composition, source, static permittivity
"BN (ceramic, hot pressed, microwave frequency, 1223 K)", experimental, 4.4
"Na0.15La0.15Li0.35Sm0.35TiO3 (ceramic, at microwave frequency)", experimental, 117
"Bi0.34Pb0.66Sc0.34Ti0.66O3 (film, tetragonal perovskite, sol-gel 250 nm film on Pt/Ti/SiO2/Si, single crystallization process, loss 0.08)", experimental, 1609
"BaTiO3 (tetragonal perovskite, clamped, along c)", experimental, 100
"Li2ZnTi3O8 (ceramic, microwave frequency, molten-salt powder, sintered at 975 C)", experimental, 26.68
"(La0.5Na0.5TiO3)0.42(CaFe0.5Nb0.5O3)0.58 (ceramic, perovskite, at microwave frequency)", experimental, 59
"Na6Mo11O36 (ceramic, microwave, 9.764 GHz)", experimental, 9.9
"Al2O3 (R-3c, ceramic, α, 99.5% purity commercial ceramic, at 1 MHz, 298 K)", experimental, 9.8